compound, source, optical gap [eV]
"SiC (15R, indirect, exciton energy gap, 6 K)", lab-measured, 2.99